MoS2 (effective barrier at flat band, Re-doped n-type MoS2 FET contact, with Ni) by measurement -> Schottky barrier for electrons 18 meV